Laboratory data

When Mo3S4Sn0.6 (PbMo6S8 type) is measured, the superconducting temperature is 14.2 K.
Researchers measured Ti0.15Zr0.10Nb0.75 (as-cast) and found that its superconducting temperature is 9.7 K.
Researchers measured La3Ba3Cu6O14 (onset, approximate) and found that its superconducting temperature is 45 K.
Researchers measured Nb3Sn (Pm-3n, A15) and found that its superconducting temperature is 17 K.
When PbMo6S8 (representative value, depends on fabrication) is measured, the superconducting temperature is 15 K.
Researchers measured Nb0.40Ti0.60 and found that its superconducting temperature is 9.3 K.
Researchers measured CMo0.85Ta0.15 and found that its superconducting temperature is 8.9 K.
Researchers measured Nb82Si18 (amorphous) and found that its superconducting temperature is 4.4 K.
When Ba0.59K0.41Fe2As2 (zero field, entropy-conserving construction) is measured, the superconducting temperature is 37.2 K.
When MgMo6S7 (upper end of transition, lower end 2.60 K) is measured, the superconducting temperature is 2.72 K.
When YRuB2 is measured, the superconducting temperature is 7.6 K.
When Hg0.8Mo0.2Ba2CuO4.4 (1201, midpoint, as synthesised) is measured, the superconducting temperature is 66 K.
When YBa2Cu3O6.95 (grown in YSZ crucible) is measured, the superconducting temperature is 92.4 K.
Researchers measured Nb3Ge (Pm-3n, film, A-15, saturated damage by 2 MeV 4He irradiation) and found that its superconducting temperature is 3.5 K.
When Mo3Os (Pm-3n, A15, order parameter 0.85, 1100 °C slow cooled) is measured, the superconducting temperature is 12.1 K.
When La1.89Na0.11CuO4 (transition midpoint; nominal O4) is measured, the superconducting temperature is 16 K.